Measured properties

Measurements on Fe(OH)3 (bernalite) yield a unit cell of a = 7.54 Å, b = 7.56 Å, c = 7.56 Å.
By experiment, one obtains for SnSe (β, TlI type, B33, 835 K) a unit cell of a = 4.31 Å, b = 11.705 Å, c = 4.318 Å.
By experiment, one obtains for K2RuF6 (powder, β, hexagonal) a unit cell of a = 5.76 Å, c = 4.64 Å.
By experiment, one obtains for Ga2O3 (P63mc, ε (hexagonal)) a unit cell of a = 2.9 Å, c = 9.25 Å.
Measurements on NiTe2 (P-3m1, cadmium iodide, 357 K) yield a unit cell of a = 3.869 Å, c = 5.308 Å.
By experiment, one obtains for Nb (Im-3m, bcc (A2)) a unit cell of a = 3.295 Å.
Measurements on ErCoO3 (orthorhombic, Pbnm setting) yield a unit cell of a = 5.121 Å, b = 5.419 Å, c = 7.352 Å.
By experiment, one obtains for KAl3Si3O10(OH)2 (muscovite) a unit cell of c = 20.046 Å.
By experiment, one obtains for MgDySi2O5N (diopside type pyroxene) a unit cell of a = 9.739 Å, b = 8.779 Å, c = 5.319 Å.
Measurements on ErNiB4 (YCrB4 type, 298 K) yield a unit cell of c = 3.435 Å.
By experiment, one obtains for Fe(NH3)6Br2 (J1_1 type) a unit cell of a = 10.49 Å.
By experiment, one obtains for Cu0.759Ge0.241 (ε, hexagonal close-packed, 873 to 953 K) a unit cell of a = 4.2 Å.
By experiment, one obtains for ZnP2 (red tetragonal, tP24) a unit cell of a = 5.08 Å, c = 18.59 Å.
Measurements on Ti27Mn57V13Zr3 (P63/mmc, C14 Laves) yield a unit cell of a = 4.858 Å, c = 7.978 Å.
Measurements on NaDy(WO4)2 (I41/a, scheelite) yield a unit cell of a = 5.217 Å.
Measurements on KCl (291 K) yield a unit cell of a = 6.291 Å.
Measurements on NaBrO3 (P213, G0_1 (NaClO3 type)) yield a unit cell of a = 6.72 Å.
Measurements on MnSO4(H2O)6 (chvaleticeite) yield a unit cell of a = 10.05 Å, b = 7.24 Å, c = 24.3 Å.
By experiment, one obtains for In0.295Ga0.705As (film, in-plane, nearly relaxed epilayer on GaAs) a unit cell of a = 5.767 Å.
Measurements on BeNi (cP2) yield a unit cell of a = 2.63 Å.
By experiment, one obtains for KB5O6(OH)4(H2O)2 (santite) a unit cell of a = 11.065 Å, b = 11.171 Å, c = 9.054 Å.
By experiment, one obtains for Tl2PbSiS4 (monoclinic) a unit cell of a = 8.814 Å, b = 9.015 Å, c = 10.438 Å.
By experiment, one obtains for Bi1.46Y0.54O3 (Fm-3m, powder, δ, defect fluorite, 1023 K) a unit cell of a = 5.547 Å.
Measurements on Na2O (Fm-3m, fluorite) yield a unit cell of a = 5.55 Å.
Measurements on MnF2 (P42/mnm, powder, rutile, 627 K) yield a unit cell of a = 4.881 Å, c = 3.327 Å.
By experiment, one obtains for Hf3N4 (cubic (c-Hf3N4)) a unit cell of a = 6.701 Å.
By experiment, one obtains for InSb (F-43m, sphalerite, 298 K) a unit cell of a = 6.479 Å.
Measurements on PbS (Fm-3m, rock salt, 300 K) yield a unit cell of a = 5.935 Å.
Measurements on Mg3Sb2 (P-3m1, trigonal) yield a unit cell of a = 4.54 Å, c = 7.23 Å.
By experiment, one obtains for CePO4 (monazite, P21/n setting) a unit cell of a = 6.78 Å, b = 7 Å, c = 6.44 Å.
Measurements on Na2SO3(H2O)7 (P21/n setting) yield a unit cell of a = 12.765 Å, b = 7.26 Å, c = 11.922 Å.
By experiment, one obtains for Tl2Sr(PO3)4 (I-4, tetragonal) a unit cell of a = 7.608 Å, c = 10.25 Å.